Reported measurements

KBr (at 10600 nm) by measurement -> refractive index 1.525
NH4Rh(SO4)2(H2O)12 (at 670.8 nm, alum) by measurement -> refractive index 1.5073
CaSiO3 (at 589 nm, wollastonite, middle principal value) by measurement -> refractive index 1.632
NiSeO4(H2O)6 (at 589 nm, in the basal plane, 298 K) by measurement -> refractive index 1.5393
Sb2O3 (at 589 nm, valentinite, along b) by measurement -> refractive index 2.35
YAlO3 (Pnma, orthorhombic, at laser wavelength, 1064-1080 nm, least principal value) by measurement -> refractive index 1.929
As30S70 (amorphous, film, at 1550 nm, annealed thermally evaporated film, analysed As:S 29.9:70.1) by measurement -> refractive index 2.231
Be3Al2(SiO3)6 (at 589 nm, beryl, greatest principal value) by measurement -> refractive index 1.589
KCl (at 2357 nm, sylvine) by measurement -> refractive index 1.475
InP (at 639 nm) by measurement -> refractive index 3.53
Na8Al6Si6O24Cl2 (at 671 nm, sodalite, natural mineral, Bolivia) by measurement -> refractive index 1.4806
Ca(OCl)2 (at 589 nm, greatest principal value) by measurement -> refractive index 1.69
Ca0.7Fe1.3Si2O6 (at 589 nm, clinopyroxene, least principal value) by measurement -> refractive index 1.739
Si (solar spectrum) by measurement -> refractive index 3.6
LiAlO2 (at 589 nm, in the basal plane) by measurement -> refractive index 1.624
SiO2 (at 124069 nm, quartz, along c) by measurement -> refractive index 2.1679
K2H(IO3)2Cl (at 1064 nm, greatest principal value) by measurement -> refractive index 1.82
Rb2SeO4 (at 656 nm, orthorhombic, middle principal value) by measurement -> refractive index 1.5509
FeSO4(H2O)5 by measurement -> refractive index 1.526
Na2Al12O19 (at 589 nm, in the basal plane) by measurement -> refractive index 1.67
InAs (at 10000 nm) by measurement -> refractive index 3.3
MgAl2O4 (at 589 nm, spinel, natural) by measurement -> refractive index 1.718
(NH4)2HPO4 (at 589 nm, greatest principal value) by measurement -> refractive index 1.582
TiO2 (at 589 nm, brookite, greatest principal value) by measurement -> refractive index 2.704